WC (293 K) was studied experimentally, and its linear thermal expansion coefficient equals 4.5 10⁻⁶/K.
As measured, U (polycrystal, as cast, 293 to 773 K) is found to have a linear thermal expansion coefficient of 18 10⁻⁶/K.
As measured, Cr2O3 (ceramic, mean up to the upper temperature) is found to have a linear thermal expansion coefficient of 8.6 10⁻⁶/K.
As measured, SiC (ceramic, hot pressed, open porosity below 0.5%, 293 to 1373 K) is found to have a linear thermal expansion coefficient of 4.5 10⁻⁶/K.